Laboratory data

Researchers measured WSi2 (load 0.5 N, 293 K) and found that its microindentation hardness is 12.5 GPa.
Researchers measured CoSi2 (load 0.2 N, 293 K) and found that its microindentation hardness is 5.52 GPa.
Researchers measured AgGaSe2 and found that its microindentation hardness is 3.041 GPa.
When MoSi2 is measured, the microindentation hardness is 12 GPa.
When B (amorphous, film, as-deposited coating on steel, traces of boron nitride) is measured, the microindentation hardness is 12 GPa.
When CoSi (load 0.2 N, 1273 K) is measured, the microindentation hardness is 1.15 GPa.
Researchers measured Mo2B (tetragonal) and found that its microindentation hardness is 25 GPa.
Researchers measured Al2O3 (sapphire) and found that its microindentation hardness is 20 GPa.
When SiC (P63mc, 6H, 300 K) is measured, the microindentation hardness is 25 GPa.
When NbB2 (load 1 N, 298 K) is measured, the microindentation hardness is 20.9 GPa.
When Ta2B (tetragonal) is measured, the microindentation hardness is 22 GPa.
Researchers measured W2C (ceramic) and found that its microindentation hardness is 27 GPa.
Researchers measured TiN (film, 2 um diffusion coating layer on WC-Co hard alloy) and found that its microindentation hardness is 27.2 GPa.
Researchers measured TaB and found that its microindentation hardness is 31.8 GPa.
When FeSi2 (Cmce, β, load 0.5 N) is measured, the microindentation hardness is 12.6 GPa.
Researchers measured TiC and found that its microindentation hardness is 29.43 GPa.